Values from experiment

By experiment, one obtains for Pb0.26Tl0.74 (for Tl, 479 to 594 K) a diffusion prefactor D0 of 0.194 cm²/s.
Measurements on Cu (for Co, 974 to 1350 K) yield a diffusion prefactor D0 of 1.93 cm²/s.